Task: give the experimental result for MnSO4(H2O) (at 589 nm, greatest principal value).
Answer: refractive index 1.632

Q: What refractive index has been measured for Na2SiO3 (at 589 nm, orthorhombic)?
A: 1.52.

Q: What refractive index has been measured for NiSO4(H2O)6 (at 589 nm, least principal value)?
A: 1.4873.

Q: What refractive index has been measured for PbCl2 (298 K)?
A: 2.199.